Values from experiment

MoSi2 (I4/mmm, polycrystal, C11b) by measurement -> Young's modulus 440 GPa
BN (P63/mmc, ceramic, h-BN, hot isostatically pressed, 0.1 mass% B2O3, density 2.2 g/cm3, 298 K) by measurement -> Young's modulus 32 GPa
Fe (polycrystal, electrolytic) by measurement -> Young's modulus 206 GPa
KCl by measurement -> Young's modulus 20 GPa